Laboratory data

By experiment, one obtains for YBa2Cu3O6.5 (tetragonal, 5s, relative to Fermi level, for Ba) a core-level binding energy of 28.8 eV. By experiment, one obtains for PuO2 (4f5/2 main line, for Pu) a core-level binding energy of 438.7 eV. By experiment, one obtains for Ag (Ag 3d5/2, for Ag) a core-level binding energy of 368.3 eV. By experiment, one obtains for CsPbBr3 (film, 3d5/2, for Br) a core-level binding energy of 68.3 eV.